Laboratory data

Experiments find that Ni2SiO4 (Fd-3m, spinel, high-pressure form) has a unit cell of a = 8.02 Å. Experiments find that RbCaF3 (perovskite, cubic or pseudocubic perovskite cell) has a unit cell of a = 4.45 Å. Experiment gives Tm4Rh7Ge6 (Im-3m, U4Re7Si6 type) a unit cell of a = 8.28 Å. Experiment gives Rb2Nb(O2)Cl5 (Fm-3m, K2PtCl6 type) a unit cell of a = 10.02 Å. Experiments find that MnMgSnO4 (Fd-3m, spinel) has a unit cell of a = 8.66 Å. Experiments find that Ca2Al3Si4 has a unit cell of a = 5.88 Å, b = 14.97 Å, c = 7.8 Å. Experiment gives NaEuSe2 (R-3m, α-NaFeO2 type, hexagonal axes) a unit cell of a = 4.21 Å, c = 20.88 Å. Experiments find that UGaCo (P-62m, Fe2P type, 298 K) has a unit cell of c = 3.93 Å.